Experimental results

In the laboratory, Pd3S (Ama2, calculated from measured cell) shows a density of 9.6 g/cm³.

In the laboratory, Cu(UO2)2(PO4)2(H2O)8 (P4/nmm, metatorbernite, natural crystal) shows a density of 3.7 g/cm³.

According to lab measurements, CaAl(SiO4)(OH) (P212121, vuagnatite, calculated from unit cell) has a density of 3.4 g/cm³.

In the laboratory, Li2PdO2 (orthorhombic) shows a density of 4.9 g/cm³.

According to lab measurements, Bi2MoO6 (γ, koechlinite) has a density of 8.3 g/cm³.

According to lab measurements, Cu2Pd80.752Si17.248 (amorphous) has a density of 11 g/cm³.

In the laboratory, Tl2GaF5(H2O) (orthorhombic) shows a density of 6.4 g/cm³.

According to lab measurements, Pu (β, monoclinic, 463 K) has a density of 18 g/cm³.

In the laboratory, FeS2 (marcasite) shows a density of 4.9 g/cm³.

According to lab measurements, Yb (Im-3m, β, bcc, 1071 K) has a density of 6.6 g/cm³.

According to lab measurements, Cu2SO3(H2O) (hexagonal, 288 K) has a density of 3.8 g/cm³.

In the laboratory, GeO2 (quartz type, hexagonal, 298 K) shows a density of 4.2 g/cm³.

According to lab measurements, ZnTe (F-43m) has a density of 5.6 g/cm³.

According to lab measurements, Fe0.6Al0.4 has a density of 6.1 g/cm³.

According to lab measurements, KAlSi3O8 (potassium feldspar, specific gravity of mineral) has a density of 2.6 g/cm³.

In the laboratory, KCd(NCO)3 (Pnma) shows a density of 2.6 g/cm³.